formula, source, unit cell
"CdSe (F-43m, zinc blende, parallel to surface)", experimental, a = 6.078 Å